Experimental results

| compound | isomer shift [mm/s], experimental |
|---|---|
| FeS2 (Pa-3, pyrite, relative to metallic iron; mineral in coal, for Fe, 298 K) | 0.31 |
| OsF6 (189Os 69.6 keV transition, relative to 189Ir metal source, for Os) | 0.054 |
| FeS2 (Pa-3, powder, pyrite, against alpha-Fe at room temperature; mineral in coal, gamma-irradiated 1800 Gy, for Fe, 90 K) | 0.38 |
| Au (dilute 57Co/57Fe impurity in host, against iron metal at room temperature, for Fe) | 0.62 |
| KI (relative to ZnTe, 129I centre shift, for I) | -0.51 |
| NpCl4 (relative to NpO2, for Np, 4.2 K) | 2.2 |
| Na2Fe5Si8O22(OH)2 (riebeckite, relative to metallic Fe; Fe2+ at M3 site, for Fe, 298 K) | 1.11 |
| Cr0.4Co0.1Zn0.5Fe2O4 (Fd-3m, spinel, against metallic iron, tetrahedral A site, for Fe, 298 K) | 0.157 |
| XeF2 (solid, relative to Xe, for Xe, 4.2 K) | 0.1 |
| Rb4Sb2Cl12 (Sb(III) site, relative to SnO2 (or CaSnO3) source, source also at 80 K, for Sb, 80 K) | -19.6 |
| FeCoF5(H2O)2 (relative to metallic Fe, for Fe, 80 K) | 0.57 |
| CaLaBaCu2.79Fe0.21O7 (P4/mmm, relative to metallic Fe at RT; doublet E, Fe clusters in Cu(1) sites, for Fe, 298 K) | -0.033 |
| KFe(SO4)2(H2O)12 (relative to Fe metal, for Fe, 87 K) | 0.45 |
| TeO2 (against 125I/Cu, for Te, 80 K) | 0.91 |
| Fe2O3 (R-3c, powder, hematite, relative to alpha-Fe, natural sample, for Fe, 110 K) | 0.468 |
| YBa2Cu2.95Fe0.05O7 (relative to bcc Fe; component D-4 (Cu1 site); slow-cooled in air from 1193 K, oxygen content 7-x, for Fe, 298 K) | -0.16 |
| K4Fe(CN)6(H2O)3 (relative to metallic iron, for Fe, 298 K) | -0.045 |
| GdFe3 (R-3m, PuNi3 type, c site, relative to sodium nitroprusside, for Fe, 4.2 K) | 0.29 |
| NaSnF3 (relative to SnO2, for Sn) | 3.17 |
| LiSn (relative to BaSnO3, 2m site, for Sn, 298 K) | 2.38 |
| EuSO4 (151Eu, Eu2+, against Eu2O3, for Eu, 4.2 K) | -14.64 |
| I2 (127I, relative to I-, for I) | -0.74 |
| MgTiO3 (relative to Fe metal; dilute Fe probe, for Fe, 4.2 K) | 1.21 |